## Al2O3 (ceramic, approximate, 298 K)
Experimental results
Knoop hardness: 2100 kgf/mm²

## CrB (30 g load)
Experimental results
Knoop hardness: 2135 kgf/mm²

## USi2 (100 g load)
Experimental results
Knoop hardness: 700 kgf/mm²

## ZnS (cubic)
Experimental results
Knoop hardness: 178 kgf/mm²

## CdTe (polycrystal, hot pressed, approximate value)
Experimental results
Knoop hardness: 60 kgf/mm²

## Cr3C2
Experimental results
Knoop hardness: 1740 kgf/mm²

## Ni
Experimental results
Knoop hardness: 126 kgf/mm²

## NbB2 (P6/mmm, AlB2 type, 30 g load)
Experimental results
Knoop hardness: 2594 kgf/mm²